{"formula": "C (W0 in W = W0 + alpha T, extrapolated to 0 K)", "source": "experimental", "work function [eV]": 4.4}